Laboratory data

formula	Curie temperature (measured) [K]
Na0.80Fe2.40O4	663
TbAl2 (Fd-3m, cubic Laves (MgCu2 type))	108
DyCo2Fe2B	650
Eu3Fe5O12 (Ia-3d, garnet, ferrimagnetic Neel temperature)	566
MnSi (P213, B20, paramagnetic to helimagnetic transition)	29.5
HoAl2 (Fd-3m, MgCu2 type)	28
Eu2TiO4 (K2NiF4 type)	9
NiPdF6	6
NpAs2 (transition from antiferromagnetic to ferromagnetic state, zero field)	18
Pt0.988Co0.012	8.4
TbCo3B2	30
Fe78Mo2B20 (amorphous)	595
SrFe12O19 (M-type hexaferrite)	746
Nd3S4	50
Ni40Co60 (fcc)	1145
Nd2Mo2O7 (Fd-3m, powder, pyrochlore, ferrimagnetic order; second transition at lower temperature)	93